Laboratory data

When BaF2 (Fm-3m, fluorite) is measured, the refractive index is 1.5.
When CaHBO3 (at 589 nm, sibirskite, least principal value) is measured, the refractive index is 1.6.
Researchers measured Be2BO3(OH) (at 589 nm, hambergite, greatest principal value) and found that its refractive index is 1.6.
When Ge (film, typical average for coatings) is measured, the refractive index is 4.
Researchers measured SiO2 (amorphous, at 4000 nm, fused silica, Corning 7940) and found that its refractive index is 1.4.
When Fe2(TeO3)3(H2O)2 (P-1, at 589 nm, emmonsite, middle principal value) is measured, the refractive index is 2.1.
Researchers measured Li3PO4 (at 589 nm, middle principal value) and found that its refractive index is 1.6.
Researchers measured Ca3Fe2Si3O12 (at 589 nm, andradite) and found that its refractive index is 1.9.
Researchers measured ZnS (P63mc, at 589 nm, wurtzite, single value listed) and found that its refractive index is 2.4.
When TiO2 (I41/amd, film, at 550 nm, anatase, 60 nm dip-coated film from diethyl-dichloro-titanate, baked at 500 °C) is measured, the refractive index is 2.3.
Researchers measured InP (typical value) and found that its refractive index is 3.2.
When SiO2 (at 589 nm, α-tridymite, greatest principal value) is measured, the refractive index is 1.5.
When GeS (amorphous, zero-frequency limit, electronic part only, 298 K) is measured, the refractive index is 2.3.
When NaAlSi3O8 (at 589 nm, triclinic, middle principal value) is measured, the refractive index is 1.5.
When BaCe(CO3)2F (at 589 nm, huanghoite, natural mineral, Ce about half of the rare earths, along c) is measured, the refractive index is 1.6.
Researchers measured RbGa(SO4)2(H2O)12 (at 656.3 nm, alum) and found that its refractive index is 1.5.
When BaTiO3 (perovskite, ferroelectric, along c) is measured, the refractive index is 2.4.
When Be2(AsO4)(OH)(H2O)4 (at 589 nm, bearsite, greatest principal value) is measured, the refractive index is 1.5.
Researchers measured RbMnF3 and found that its refractive index is 1.5.
When Na4CeTiPSi7O22(H2O)5 (at 589 nm, laplandite, greatest principal value) is measured, the refractive index is 1.6.
When K2S2O8 (at 589 nm, middle principal value) is measured, the refractive index is 1.5.
When Se (at 1060 nm, trigonal, along c, 296 K) is measured, the refractive index is 3.6.
When KYb(WO4)2 (C2/c, at 633 nm, monoclinic, least principal value) is measured, the refractive index is 2.
Researchers measured SiO2 (quartz, visible spectrum, relative to air) and found that its refractive index is 1.5.